Laboratory data

| compound | density [g/cm³], measured |
|---|---|
| BaCO3 (witherite, specific gravity of pigment) | 4.3 |
| CoSn1.5Te1.5 (trigonal, calculated from X-ray cell) | 7.5 |
| KCl (Fm-3m, cubic) | 1.987 |
| CaAlB3O7 (johachidolite) | 3.44 |